Reported measurements

composition	elastic constant C12 (measured) [GPa]
Cd0.9Mn0.1Te (F-43m, zincblende)	37
SiO2 (quartz, adiabatic)	7.7
Cu0.829Zn0.171 (300 K)	110
Ni (Fm-3m, fcc, adiabatic, 298 K)	163
Ti (hexagonal)	93
PbMoO4 (tetragonal)	68
PbS (Fm-3m, rock salt, 300 K)	16
RbCl (Fm-3m, rocksalt)	6.3